Values from experiment

In the laboratory, ThSi (USi type) shows a density of 9.03 g/cm³.

In the laboratory, Se (trigonal, calculated from cell) shows a density of 4.809 g/cm³.

In the laboratory, Hg2(NO3)2(H2O)2 (P21/c) shows a density of 4.79 g/cm³.

According to lab measurements, NiSeO4(H2O)6 (P41212, NiSO4.6H2O type, X-ray density) has a density of 2.32 g/cm³.

According to lab measurements, Ca5(SiO4)2CO3 (P21/c, spurrite) has a density of 3 g/cm³.

In the laboratory, Tb (P63/mmc, α, hcp, 293 K) shows a density of 8.252 g/cm³.

According to lab measurements, AlTl(SO4)2(H2O)12 (288 to 298 K) has a density of 2.32 g/cm³.

According to lab measurements, GaTlSiS4 (orthorhombic, directly measured density) has a density of 4.24 g/cm³.

In the laboratory, Na2Si4O9(H2O)5 (makatite) shows a density of 2.072 g/cm³.

According to lab measurements, P (Hittorf's (violet)) has a density of 2.37 g/cm³.

According to lab measurements, NH4HCO3 (288 to 298 K) has a density of 1.59 g/cm³.

In the laboratory, AsI3 (298 K) shows a density of 4.69 g/cm³.

According to lab measurements, Rb (bcc, 293 K) has a density of 1.532 g/cm³.

According to lab measurements, Mo2C (orthorhombic) has a density of 9.06 g/cm³.

In the laboratory, Sn (α, diamond structure, 293 K) shows a density of 5.769 g/cm³.

In the laboratory, Mg3B2O6 (kotoite, given as specific gravity) shows a density of 3.04 g/cm³.